Experimental results

InN (F-43m, zincblende, approximate value, 300 K) by measurement -> band gap 0.55 eV
Al0.3Ga0.7As (unstrained, 300 K) by measurement -> band gap 1.8 eV
PtS2 (layer-type) by measurement -> band gap 0.95 eV
ZrO2 by measurement -> band gap 5.6 eV
ZnO (film, Ga-doped) by measurement -> band gap 3.3 eV
Bi2S3 by measurement -> band gap 1.5 eV
TiO2 (film, sol-gel electrode from ethanol, 800 C for 10 min) by measurement -> band gap 2.98 eV
CdF2 (approximate value) by measurement -> band gap 8.0 eV
BiOCl (approximate value) by measurement -> band gap 3.2 eV
Pb2(BO2)(OH)SO4 (monoclinic) by measurement -> band gap 4.08 eV
Si3N4 (Fd-3m, γ, spinel, direct) by measurement -> band gap 5.05 eV
CuNb2O6 (powder, p-type, solution combustion synthesis, calcined at 600 C) by measurement -> band gap 1.9 eV